Laboratory data

- Ca5(SiO4)2(CO3) (P21/c, at 589 nm, spurrite, middle principal value): refractive index (measured) 1.671